Experimental results

Measurements on MnP (Pnma, MnP type, for Mn) yield an effective paramagnetic moment of 2.9 μB.

By experiment, one obtains for CeCu2Sn2 (for Ce) an effective paramagnetic moment of 2.5 μB.